KY(WO4)2 (dielectric axes frame, X=Nm, Y=Ng, Z=Np) by measurement -> elastic constant C45 -15.4 GPa